UN (298.15 K) | measured | formation enthalpy -290 kJ/mol
TaSi2 (298 K) | measured | formation enthalpy -97 kJ/mol
K4Fe(CN)6 (298 K) | measured | formation enthalpy -594 kJ/mol
LaF3 (298 K) | measured | formation enthalpy -1760 kJ/mol
YH2 (from hydrogen-saturated metal and H2 gas) | measured | formation enthalpy -226 kJ/mol
CsBO2 (cubic, 298 K) | measured | formation enthalpy -977 kJ/mol
HgS (cinnabar, 298.15 K) | measured | formation enthalpy -53 kJ/mol
ZnSO4 (Pnma, zinkosite, 298.15 K) | measured | formation enthalpy -985 kJ/mol
Ca2MgSi2O7 (akermanite, 298 K) | measured | formation enthalpy -3860 kJ/mol
CsN3 | measured | formation enthalpy -9.9 kJ/mol
NaAl3Si3O10(OH)2 (paragonite, disordered, 298 K) | measured | formation enthalpy -5930 kJ/mol
CuO (monoclinic, 298 K) | measured | formation enthalpy -155 kJ/mol
VC0.88 (298 K) | measured | formation enthalpy -102 kJ/mol
ZnS (F-43m, zincblende, 298.15 K) | measured | formation enthalpy -206 kJ/mol
Mg7Si8O22(OH)2 (Pnma, anthophyllite, 298 K) | measured | formation enthalpy -12100 kJ/mol
Ca2Pb | measured | formation enthalpy -190 kJ/mol